Values from experiment

## AlN (whisker, along its axis, 298 K)
Experimental results
Young's modulus: 350 GPa

## Ce (fcc)
Experimental results
Young's modulus: 30 GPa

## NbC
Experimental results
Young's modulus: 580 GPa

## SiC (ceramic, hot pressed with 2% alumina, about 1% porosity, 1673 K)
Experimental results
Young's modulus: 417 GPa